The accepted value for the energy gap of Sr₂Ta₂O₇ is approximately 4.6 eV. LaTa₃O₉ (E_g = 3.87 eV) is a wide-gap material.